Laboratory data

compound, source, Néel temperature [K]
"FeO (wüstite, nonstoichiometric FexO)", experimental, 198
Cu0.5In0.5Cr2Se4, experimental, 14
CsNiCl3 (P63/mmc), experimental, 4.4
"EuFe2As2 (ThCr2Si2 type, approximate, Fe sublattice ordering)", experimental, 187